Values from experiment

Task: give the experimental result for Rh5Si3.
Answer: unit cell a = 5.32 Å, b = 10.13 Å, c = 3.9 Å

Q: What unit cell has been measured for Ge6Pt4Y3?
A: a = 8.692 Å, b = 4.306 Å, c = 13.162 Å.

Task: give the experimental result for BaNd2Ti3O10.
Answer: unit cell a = 3.865 Å, b = 28.156 Å, c = 7.622 Å

Q: What unit cell has been measured for EuBa2Cu3O6.54 (tetragonal, annealed in vacuum)?
A: a = 3.883 Å, c = 11.814 Å.

Q: What unit cell has been measured for EuScO3 (powder, GdFeO3 type, Pbnm setting)?
A: a = 5.502 Å, b = 5.752 Å, c = 7.954 Å.

Task: give the experimental result for Th0.02Ta0.08W0.92O3 (Pm-3m, cubic, Ta-poor phase boundary composition).
Answer: unit cell a = 3.792 Å

Q: What unit cell has been measured for Ag3PO4 (high-temperature cubic, high-temperature modification)?
A: a = 7.72 Å.

Task: give the experimental result for Y(OH)2Cl (2s orthorhombic Ln(OH)2Cl type).
Answer: unit cell a = 6.21 Å

Task: give the experimental result for BPO4 (I-4, high-cristobalite type).
Answer: unit cell a = 4.334 Å

Task: give the experimental result for NaTaO3 (perovskite, distorted perovskite, multiple cell).
Answer: unit cell a = 7.76 Å, b = 7.76 Å, c = 7.76 Å

Q: What unit cell has been measured for MnAl(PO3OH)2(OH)(H2O)6 (sinkankasite, triclinic)?
A: c = 6.88 Å.

Task: give the experimental result for Sc2VRh5B2 (P4/mbm, 298 K).
Answer: unit cell a = 9.278 Å, c = 3.095 Å